Values from experiment

Measurements on YPO4 (at 589 nm, xenotime, along c) yield a refractive index of 1.8155.